Measured properties

Measurements on Fe (polycrystal, hard-drawn wire) yield a density of 7.86 g/cm³. Measurements on Cu (given as specific gravity, 298 K) yield a density of 8.95 g/cm³. By experiment, one obtains for Yb2O3 (approximate) a density of 9.2 g/cm³. By experiment, one obtains for Si3O6(H2O) (silhydrite, measured specific gravity) a density of 2.141 g/cm³. Measurements on Al2Sr (Imma, orthorhombic) yield a density of 3.12 g/cm³. By experiment, one obtains for Am2O3 (β, hexagonal) a density of 11.68 g/cm³. Measurements on CoSO3(H2O)6 yield a density of 2.011 g/cm³. Measurements on NH4OCN (tetragonal) yield a density of 1.342 g/cm³. By experiment, one obtains for CuO (C2/c, X-ray density) a density of 6.515 g/cm³. Measurements on P3N3F6 (orthorhombic, 293 K) yield a density of 2.237 g/cm³. By experiment, one obtains for Mg3(PO4)2B2O3(H2O)8 (lüneburgite, monoclinic, natural mineral) a density of 2.05 g/cm³. Measurements on CeB4 (P4/mbm) yield a density of 5.74 g/cm³. By experiment, one obtains for Er (293 K) a density of 9.06 g/cm³. Measurements on GaAs (F-43m, zincblende, solid at melting point, 1511 K) yield a density of 5.16 g/cm³. By experiment, one obtains for LiHSO4 (286 K) a density of 2.123 g/cm³. By experiment, one obtains for ThS (Fm-3m, NaCl type, X-ray density) a density of 9.51 g/cm³. By experiment, one obtains for Al2S3 (Fd-3m, ζ, defect spinel type, stabilised with 2 at% As) a density of 2.8 g/cm³. Measurements on Fe (bcc, hot rolled, 298 K) yield a density of 7.87 g/cm³. Measurements on La(Co0.67Sb0.33)O3 (perovskite-type) yield a density of 7.249 g/cm³. By experiment, one obtains for BaCu2Fe16O27 (W-type hexaferrite) a density of 5.36 g/cm³. Measurements on CaAl3(PO4)(SO4)(OH)6 (R-3m, woodhouseite, measured specific gravity) yield a density of 3.01 g/cm³. Measurements on UO3 (orthorhombic, theoretical density) yield a density of 8.34 g/cm³. Measurements on Al2O3 (ceramic, hot isostatically pressed and sintered) yield a density of 3.9 g/cm³. By experiment, one obtains for (NH4)2Mg(SO4)2(H2O)6 (monoclinic) a density of 1.723 g/cm³. By experiment, one obtains for Ca3Fe2(SiO4)3 (Ia-3d, andradite, natural gem) a density of 3.85 g/cm³. Measurements on Zn2(SeO3)Cl2 (α, orthorhombic, calculated from X-ray cell) yield a density of 3.64 g/cm³. Measurements on CdS yield a density of 4.87 g/cm³. By experiment, one obtains for MgH2 a density of 1.44 g/cm³. Measurements on V (291.85 K) yield a density of 6.01 g/cm³. By experiment, one obtains for CaSO4(H2O)2 (C2/c, gypsum, calculated from X-ray cell) a density of 2.308 g/cm³. Measurements on Mn7SbAsO12 (Imma, manganostibite, calculated from X-ray cell) yield a density of 5 g/cm³. Measurements on Al2O3 (R-3c, corundum, specific gravity of mineral) yield a density of 4.02 g/cm³.